Values from experiment

| composition | thermal conductivity [W/(m K)], experimental |
|---|---|
| GaN (along c) | 200 |
| C (film, graphite, approximate highest value, film assembled from graphene, in the basal plane) | 3200 |
| Al (highest-purity specimen, 600 K) | 232 |
| EuB6 (300 K) | 18 |
| KAl3Si3O10(OH)2 (muscovite, perpendicular to cleavage plane, average, along c) | 0.52 |
| Cr0.665Ti0.335 (Fd-3m, C15 Laves, Cr-rich edge of phase field, in diffusion couple) | 42 |
| SiO2 (quartz, along c, 300 K) | 10.4 |
| B4C | 27.63 |
| In2O3 (300 K) | 10 |
| Bi2Te3 (R-3m, lattice part, approximate value, in the basal plane, 298 K) | 1 |
| LiF (300 K) | 16 |
| NH4Cl (polycrystal, solid, pressed at 8000 atm, 273 K) | 2.5 |
| Fe (373 K) | 68.2 |
| Cu (291.2 K) | 384.1 |
| W (373 K) | 151 |
| NaCl (rock-salt, 195 K) | 10.4 |
| Nb2O5 (amorphous, film, before heating, 298 K) | 1 |
| Al2O3 (R-3c, α) | 26 |
| UN (Fm-3m, NaCl type, 298 K) | 12.6 |
| Os (hexagonal, 293 K) | 87 |
| ThO2 (ceramic, sintered, 373 K) | 9.2 |
| AlN (ceramic, sintered at 5 GPa, then annealed at 5 GPa, 970 C, 2 h; contains grain-boundary phase; density 3.318 g/cm3) | 173.2 |
| Ti2AlC (211 MAX phase, lattice part, electronic part subtracted via Wiedemann-Franz, 1300 K) | 16 |
| Nb (298 K) | 57 |